composition, source, second-harmonic coefficient [pm/V]
"LiNbO3 (at 1313 nm, d33, doped with 5% MgO)", measured, 20.3
"Ca4GdO(BO3)3 (at 1064.2 nm, d13)", measured, -0.85
"KSrCO3F (P-62m, d22, measured relative to d36 of KDP)", measured, 0.5
"Te (at 10600 nm, d11)", measured, 670
"KNbO3 (at 1064 nm, d311)", measured, 9.4
"K3Li2Nb5O15 (tetragonal, d33)", measured, 10.5
"BaB2O4 (at 852 nm, β, d22, absolute value)", measured, 2.3
"KNbO3 (at 1064.2 nm, d32, point group mm2)", measured, 11.34
"AgGaS2 (at 10600 nm, d36)", measured, 13
CsB3O5 (d14), measured, 1.17
"GaAs (d14, electronic part derived from Raman data)", measured, 100
LiIO3 (d31), measured, -4.64
GaAs (d14), measured, 90
"LiH2PO3 (at 1064 nm, d15, relative to quartz d11)", measured, 0.035
"PbTiO3 (at 1064 nm, d31)", measured, 37.6
KTiOAsO4 (d33), measured, 16.2
BaTiO3 (d33), measured, -6.8
"Li(N2H5)BeF4 (at 1064 nm, d32)", measured, 0.064
LiGaS2 (d31), measured, 5.7
"RbH2PO4 (tetragonal, d36)", measured, 0.36
"LiNbO3 (at 1058.2 nm, trigonal, d31)", measured, -4.88
KH2PO4 (d36), measured, 0.5
KH2PO4 (d14), measured, 0.5
"K2H(IO3)2Cl (at 1064 nm, d32, relative to LiIO3 d33)", measured, 0.86
LiTaO3 (d33), measured, -13.8
"Se (at 28000 nm, d11)", measured, 184
"AgGaS2 (at 10600 nm, tetragonal, d36, relative to GaAs)", measured, 15.1
"GaAs (cubic, d14, for mid-infrared use)", measured, 94
"LiB3O5 (at 1064 nm, d232)", measured, 0.85
Se (d11), measured, 130
"BaMgF4 (at 1064 nm, d32)", measured, 0.035
"NH4H2PO4 (at 1060 nm, d36)", measured, 0.528